Experimental results

As measured, PaF4 (C2/c, monoclinic, ZrF4 type) is found to have a density of 6.36 g/cm³. As measured, CsNH2 is found to have a density of 3.7 g/cm³.